Laboratory data

composition	core-level binding energy (experimental) [eV]
Tb (4f, 6H final state, vs Fermi level, for Tb)	10.3
La(IO3)3 (3d5/2 main line, relative to vacuum, for La)	843.9
CaV2O6 (O 1s, as-received, lower-energy component of two, for O)	530.2
LaMnO3 (powder, Mn 2p3/2, for Mn)	641.3
W (M4, for W)	1872
AlN (film, 2p, N-implanted Al, 1x10^18 ions/cm2, at surface, for Al)	74.2
Au (4f5/2, for Au)	87.74
RbBr (4p, relative to vacuum, charging corrected, for Rb)	18.5
Sb (polycrystal, 4d5/2, relative to Fermi level, for Sb)	32.1
U (5s, one-particle approximation not valid, for U)	321
Ti2O3 (film, O 1s, fitted component of mixed oxynitrided surface layer, for O)	529.8
Rb7Cs11O3 (Rb 3d5/2, for Rb)	111.9
FeOOH (Fe 2p3/2, component in corrosion layer on steel, carbonated solution, for Fe)	711.5
Co (film, 2p3/2, C 1s at 284.6 eV, 0.6 nm layer at MgO/Co interface, for Co)	777.9
PbI2 (film, I 3d main line, film on TiO2, for I)	619.8
Sm(IO3)3 (3d5/2, relative to vacuum level, for Sm)	1091.4